## FeSi (fersilicite)
Measured results
density: 5.95 g/cm³

## (NH4)2MoO4 (monoclinic)
Measured results
density: 2.27 g/cm³

## Mg (P63/mmc, hcp, from unit cell)
Measured results
density: 1.74 g/cm³

## ThO2 (thorianite, mineral, specific gravity)
Measured results
density: 9.7 g/cm³

## Ta2GaC (211 MAX phase, theoretical density from lattice parameters)
Measured results
density: 13.05 g/cm³

## WC (specific gravity relative to water, 298 K)
Measured results
density: 15.6 g/cm³

## CrB
Measured results
density: 6.17 g/cm³

## TiS (hexagonal, theoretical density)
Measured results
density: 4.46 g/cm³

## MnCO3 (R-3c, rhodochrosite, from specific gravity)
Measured results
density: 3.7 g/cm³

## CrK(SO4)2(H2O)12
Measured results
density: 1.8 g/cm³

## BiAsO4 (I41/a, tetrarooseveltite, scheelite type, from X-ray cell)
Measured results
density: 7.64 g/cm³

## BeO (hexagonal)
Measured results
density: 3.03 g/cm³

## Rh2P (Fm-3m, anti-CaF2 type)
Measured results
density: 9.13 g/cm³

## HBO2 (I)
Measured results
density: 2.486 g/cm³

## SiO2 (quartz, 298 K)
Measured results
density: 2.648 g/cm³

## Zr(SO4)2(H2O)4 (Fddd, orthorhombic)
Measured results
density: 2.802 g/cm³

## O2 (solid)
Measured results
density: 1.4 g/cm³

## Pt0.9Ir0.1
Measured results
density: 21.5 g/cm³

## Mg3ClB7O13 (boracite, printed as specific gravity)
Measured results
density: 2.95 g/cm³

## Mg65Cu25Tb10 (amorphous)
Measured results
density: 3.979 g/cm³

## NaAl(SO4)2(H2O)11 (mendozite, artificial, water content about 11 H2O)
Measured results
density: 1.765 g/cm³

## B
Measured results
density: 2.31 g/cm³

## SiO2 (amorphous, film, deposited by silane decomposition)
Measured results
density: 2.14 g/cm³

## Pb3TeO5 (powder, cubic)
Measured results
density: 6.48 g/cm³

## Bi (298 K)
Measured results
density: 9.803 g/cm³

## Sn4SI6 (monoclinic, X-ray density)
Measured results
density: 5.366 g/cm³

## Pr
Measured results
density: 6.756 g/cm³

## SrTiO3 (293 K)
Measured results
density: 5.116 g/cm³

## CaMg(CO3)2 (R-3, dolomite, specific gravity of natural mineral)
Measured results
density: 2.8 g/cm³

## SiO2 (α-quartz, from specific gravity)
Measured results
density: 2.65 g/cm³

## CaTiO3 (perovskite, approximate, natural mineral)
Measured results
density: 4 g/cm³

## VB2 (given as specific gravity)
Measured results
density: 5 g/cm³